Reported measurements

Ca(VO)(Si4O10)(H2O) (dehydrated cavansite, partly dehydrated mineral, Pcmn setting) was studied experimentally, and its unit cell equals a = 9.368 Å, b = 12.808 Å, c = 9.55 Å.